Measured properties

According to lab measurements, CuCl has a static permittivity of 7.4.